Reported measurements

Al2Te3 (against 125I/Cu, for Te, 78 K) by measurement -> isomer shift 0.46 mm/s